Reported measurements

## SiO2 (at 508 nm, α, along c)
Lab-measured results
refractive index: 1.557

## CdTe (at 700 nm)
Lab-measured results
refractive index: 2.861

## Fe4Al2(CO3)(OH)12(H2O)3 (at 589 nm, caresite, along c)
Lab-measured results
refractive index: 1.57

## Mg3Mn3B2O10 (at 589 nm, pinakiolite, least principal value)
Lab-measured results
refractive index: 1.908

## Fe2(SO4)3 (at 589 nm, biaxial form, least principal value)
Lab-measured results
refractive index: 1.802

## Nd0.1Gd0.9Al3(BO3)4 (at 656.3 nm, along c)
Lab-measured results
refractive index: 1.7099

## GaAs (at 775 nm)
Lab-measured results
refractive index: 3.7

## KNbO3 (at 632.8 nm, mm2, along b)
Lab-measured results
refractive index: 2.3296

## BaF2 (at 200 nm, 300 K)
Lab-measured results
refractive index: 1.557

## NaClO3 (at 347.15 nm, cubic)
Lab-measured results
refractive index: 1.54

## Li2SiO3 (at 589 nm, in the basal plane)
Lab-measured results
refractive index: 1.587

## CaF2 (average index, visible light)
Lab-measured results
refractive index: 1.43

## Al2Si2O5(OH)4 (P-1, at 589 nm, kaolinite, middle principal value)
Lab-measured results
refractive index: 1.563

## PdCl2 (at 589 nm, monoclinic (?), greatest principal value)
Lab-measured results
refractive index: 2.5

## HgS (at 620 nm, cinnabar, in the basal plane)
Lab-measured results
refractive index: 2.9028

## NaAl11O17 (at 589 nm, beta alumina, in the basal plane)
Lab-measured results
refractive index: 1.676

## BeAl2O4 (at 589 nm, chrysoberyl, yellow gem, greatest principal value)
Lab-measured results
refractive index: 1.753

## ZnSe (film, at 5000 nm)
Lab-measured results
refractive index: 2.36

## Zn2SiO4 (R-3, at 589 nm, willemite, least principal value)
Lab-measured results
refractive index: 1.69

## AgCl (at 500 nm, 297.05 K)
Lab-measured results
refractive index: 2.0965

## NaAlSi2O6 (at 589 nm, jadeite, greatest principal value)
Lab-measured results
refractive index: 1.667

## Be2SiO4 (R-3, at 589 nm, phenakite, greatest principal value)
Lab-measured results
refractive index: 1.67

## Mg3Si4O10(OH)2 (powder, at 589 nm, talc, single value for birefringent pigment powder)
Lab-measured results
refractive index: 1.6

## MgF2 (film)
Lab-measured results
refractive index: 1.384